{"formula": "DyCo2B2 (I4/mmm, 298 K)", "source": "experimental", "unit cell": "a = 3.555 Å"}
{"formula": "Na (Im-3m, bcc (A2), 293 K)", "source": "experimental", "unit cell": "a = 4.276 Å"}
{"formula": "Cs4Si4Se10 (monoclinic)", "source": "experimental", "unit cell": "a = 16.164 Å, b = 16.314 Å, c = 9.723 Å"}
{"formula": "Pu3U (η, tetragonal, high-temperature phase, 52 atoms per cell)", "source": "experimental", "unit cell": "a = 10.57 Å, c = 10.76 Å"}
{"formula": "V2N (β, hexagonal, beta phase, range VN0.37 to VN0.493)", "source": "experimental", "unit cell": "a = 4.91 Å, c = 4.55 Å"}
{"formula": "TaCoSi (Co2Si type)", "source": "experimental", "unit cell": "a = 6.2 Å, b = 3.65 Å, c = 7.037 Å"}
{"formula": "CuO (film, monoclinic)", "source": "experimental", "unit cell": "a = 4.653 Å, b = 3.41 Å"}
{"formula": "FeSb2 (loellingite, 298 K)", "source": "experimental", "unit cell": "b = 6.534 Å"}
{"formula": "RhSb2", "source": "experimental", "unit cell": "c = 6.66 Å"}
{"formula": "(NH4)2CdNi(NO2)6 (cubic)", "source": "experimental", "unit cell": "a = 10.41 Å"}
{"formula": "AgBiTe2 (LiFeO2 type (NaCl superstructure or random))", "source": "experimental", "unit cell": "a = 6.155 Å"}
{"formula": "SmBi3Ti3O12", "source": "experimental", "unit cell": "a = 5.38 Å, b = 5.38 Å, c = 32.8 Å"}
{"formula": "CuInSnS4 (cubic)", "source": "experimental", "unit cell": "a = 10.5 Å"}
{"formula": "ZrSi (orthorhombic)", "source": "experimental", "unit cell": "b = 3.786 Å"}
{"formula": "MnSO3(H2O)3 (gravegliaite)", "source": "experimental", "unit cell": "a = 9.763 Å, b = 5.635 Å, c = 9.558 Å"}
{"formula": "MnTb2S4 (MnY2S4 type)", "source": "experimental", "unit cell": "a = 12.63 Å, b = 12.76 Å, c = 3.78 Å"}